Reported measurements

compound	formation enthalpy (experimental) [kJ/mol]
NaClO4 (Cmcm, orthorhombic (H0_1), 298 K)	-385.5
UO2 (298 K)	-1075
LiH	-91.23
MnO2 (P42/mnm, pyrolusite, 298 K)	-520.03
Nb2C (β, 298.15 K)	-195
Mg2SiO4 (298 K)	-2174
Ga2(SeO3)3 (298.15 K)	-1823.7
EuS (cubic, 298 K)	-451.9